YRu₂B₂C is metallic, so its band gap is 0 eV. URu₄B₄ is metallic, so its band gap is 0 eV.